Values from experiment

[experimental] W (fibre): Young's modulus = 407 GPa